Measurements on Th0.07Y1.86O2.93 (ceramic, at 589 nm, Y2O3 with 7 mol% ThO2) yield a refractive index of 1.9.